Experiment gives Tm5(BO3)2F9 (293 K) a monoclinic angle β of 100.5 °. Experiments find that SnMo5O8 has a monoclinic angle β of 109.73 °.